Measured properties

- GdNiIn (Fe2P type, for Gd): effective paramagnetic moment (measured) 7.28 μB
- UAl4 (UAl4 type, approximate, for U): effective paramagnetic moment (measured) 3.5 μB